Experimental results

formula	melting point (measured) [K]
CdI2	663
LiOH (tetragonal)	744
Al (99.996% purity)	933
MgTi2O5 (congruent)	1960
U	1400
Hf	2480
Au44.2In41.7Ca14.1 (icosahedral quasicrystal)	848
WSi2	2440
In (A6)	430
CoBr2 (CdI2 type)	951
AlN (hexagonal, under 100 atm N2 to suppress decomposition)	3070
Be2P2O7 (approximate)	1570
SiO2 (high quartz, metastable melting)	1740
Nb	2770
ThGeO4 (cr I, incongruent)	1690
TcF6	311
MgAl2O4 (spinel, Raytran commercial grade)	2410
CaFCl (incongruent, decomposes to solid CaF2 and liquid)	1010
CaF2	1690
MnSi (cubic)	1550
SrCsP3O9 (incongruent)	1080
Ru2Ge3 (high-temperature modification (h), incongruent (peritectic), approximate)	1770